Experimental results

## Ni ((111) face, for CO)
Measured results
heat of adsorption: 1.4 eV

## W (low coverage, for K)
Measured results
heat of adsorption: 2.5 eV

## Pd ((100) face, initial heat, low coverage, for CO)
Measured results
heat of adsorption: 1.6 eV

## Ir ((001) face, single adatom, derived from cohesive, surface diffusion and step dissociation energies, for Ir)
Measured results
heat of adsorption: 6.4 eV

## NaCl ((001) face, single adatom, deduced with nucleation model, for Pd)
Measured results
heat of adsorption: 0.78 eV

## W (atomic binding energy, relative to free H atom, for H)
Measured results
heat of adsorption: 3 eV

## Mo ((110) face, coverage close to zero, for Gd)
Measured results
heat of adsorption: 6.4 eV

## Ag (van der Waals adsorption, reduced silver, for CO2, 195 to 273 K)
Measured results
heat of adsorption: 0.22 eV

## SiO2 (desorption energy, for C60)
Measured results
heat of adsorption: 1 eV